Experimental results

Task: give the experimental result for KCl (Fm-3m, NaCl structure, thermodynamic, low temperature).
Answer: Grüneisen parameter 0.32

Task: give the experimental result for PbS (polycrystal, 670 K).
Answer: Grüneisen parameter 2.3

Task: give the experimental result for Fe0.92O (Fm-3m, rock salt, 298 K).
Answer: Grüneisen parameter 1.6

Q: What Grüneisen parameter has been measured for RbCl (Fm-3m, rock salt, 295 K)?
A: 1.6.

Task: give the experimental result for NaCl (750 K).
Answer: Grüneisen parameter 1.6

Task: give the experimental result for RbCl (Fm-3m, rock salt, 300 K).
Answer: Grüneisen parameter 1.6

Task: give the experimental result for CaF2.
Answer: Grüneisen parameter 1.8

Q: What Grüneisen parameter has been measured for SiO2 (quartz, thermal Grüneisen parameter)?
A: 0.67.